Table 2. Band gap of some solids
Material	$E_g$ (eV)
Pd₅P₂	0
BiPdTe	0